[measured] PbSe (majority carrier, lightly doped, 300 K): electron mobility = 1400 cm²/(V s)
[measured] Hg0.91Mn0.09Te (1.4e+16 carriers per cm³, optical mobility from free-carrier fit, 192 K): electron mobility = 118000 cm²/(V s)
[measured] GaAs (undoped semi-insulating, tail end of crystal, Hall, 298 K): electron mobility = 6700 cm²/(V s)
[measured] Si (n-type, 10 ohm cm, 298 K): electron mobility = 1400 cm²/(V s)
[measured] InSb0.71Bi0.29 (film, 1.6e+18 carriers per cm³, n-type, MBE-grown thin layer, Hall, 77 K): electron mobility = 480 cm²/(V s)
[measured] Si (amorphous, film, a-Si:H, hydrogenated amorphous silicon, undoped, drift, 298 K): electron mobility = 0.6 cm²/(V s)
[measured] ZnO (melt-grown, Hall, 100 K): electron mobility = 430 cm²/(V s)
[measured] SiC (P63mc, film, 1e+16 carriers per cm³, 4H, n-type homoepitaxial layer, room-temperature carrier density, Hall, 77 K): electron mobility = 11000 cm²/(V s)
[measured] GaAs0.975Sb0.025 (film, vapour-grown epitaxial film, 77 K): electron mobility = 5550 cm²/(V s)
[measured] CuInTe2 (I-42d, 2.1e+17 carriers per cm³, chalcopyrite, n-type, 300 K): electron mobility = 355 cm²/(V s)
[measured] BaSnO3 (Sb-doped, highest value, degenerate, Hall, 2 K): electron mobility = 90 cm²/(V s)
[measured] GaAs (film, 2.6e+14 carriers per cm³, n-type vapour phase epitaxial, carriers given as N_D-N_A, Hall, 295 K): electron mobility = 8200 cm²/(V s)
[measured] GaAs (film, 5.5e+14 carriers per cm³, n-type OMCVD epilayer, carriers given as ND-NA, 77 K): electron mobility = 56700 cm²/(V s)
[measured] InP (2.3e+18 carriers per cm³, n-type, Ge-doped, 297 K): electron mobility = 1020 cm²/(V s)
[measured] Si (298 K): electron mobility = 1100 cm²/(V s)
[measured] SnO2 (P42/mnm, film, cassiterite, F-doped, 5-8e20 carriers per cm3): electron mobility = 20 cm²/(V s)
[measured] Ge (diamond, 300 K): electron mobility = 3600 cm²/(V s)
[measured] InP (film, 1e+15 carriers per cm³, n-type epitaxial layer, carriers = net donor density, Hall, 77 K): electron mobility = 150000 cm²/(V s)
[measured] In2O3 (film, 7.8e+20 carriers per cm³, Sn-doped, ALD film): electron mobility = 34 cm²/(V s)
[measured] InN: electron mobility = 2700 cm²/(V s)
[measured] SnS2 (n-type, chlorine vapor transport, as grown, 298 K): electron mobility = 21 cm²/(V s)
[measured] CdTe (low field, intrinsic or lightly doped, 300 K): electron mobility = 1050 cm²/(V s)
[measured] Si (film, n-type epitaxial film, 7 ohm cm, Hall, 298 K): electron mobility = 1300 cm²/(V s)
[measured] InSb (approximate, depends on doping and preparation): electron mobility = 80000 cm²/(V s)
[measured] BaSnO3 (Pr-doped, flux-grown, Hall, 298 K): electron mobility = 170 cm²/(V s)
[measured] SiC (P63mc, 6H, 298 K): electron mobility = 360 cm²/(V s)
[measured] C (Fd-3m, film, diamond, n-type, homoepitaxial {111} film, P concentration 7e16 cm-3, Hall, 298 K): electron mobility = 660 cm²/(V s)
[measured] PbTe (Fm-3m, halite, 298 K): electron mobility = 1600 cm²/(V s)
[measured] Cd3As2 (tetragonal, 300 K): electron mobility = 15000 cm²/(V s)
[measured] Si (bulk, 300 K): electron mobility = 1400 cm²/(V s)
[measured] PbS (Fm-3m, halite): electron mobility = 575 cm²/(V s)
[measured] InSb (1.7e+14 carriers per cm³, n-type, uncompensated, 77 K): electron mobility = 620000 cm²/(V s)